Measured properties

composition	static permittivity (experimental)
Zn2Te3O8 (ceramic, monoclinic, microwave frequency)	16.2
Ba(Eu0.5Ta0.5)O3 (ceramic, microwave frequency)	37
RbCl0.6Br0.4 (298 K)	5.17
HfO2 (approximate typical value)	20